Measured properties

As measured, LiCl (Fm-3m, NaCl structure) is found to have a valence band width of 5 eV.